Measured properties

Experiments find that H2O (ice, for HF, 183 to 268 K) has an activation energy of diffusion of 4.6 kcal/mol. Experiments find that Si (fit to several investigators' data, for O, 543 to 1673 K) has an activation energy of diffusion of 58 kcal/mol. Experiments find that Fe (α, paramagnetic, for Fe) has an activation energy of diffusion of 57 kcal/mol. Experiments find that Fe0.757Ni0.243 (for Fe, 1273 to 1473 K) has an activation energy of diffusion of 62 kcal/mol.